Laboratory data

compound	activation energy of diffusion (measured) [eV]
Ta (α, for H, 273 to 433 K)	0.15177
Pb (for Ag)	0.66
Si (low dopant concentration, for Sb)	3.98
Sn (I41/amd, β (body-centered tetragonal), for Sn, in the basal plane)	1.089
Si (activation energy of oxygen stress-induced reorientation (relaxation peak), for O)	2.55
Nb (above 0 C, dilute H, for H)	0.106
Fe (ferrite, for Cr)	2.4848
Th (α, self-diffusion, for Th)	3.3217
CdTe (in vacuum, Bridgman-grown, for In, 723 to 1273 K)	1.62
SiO2 (for B)	3.58
Si (intrinsic, substitutional dopant, for As)	4.08
W (Im-3m, bcc, for W)	5.4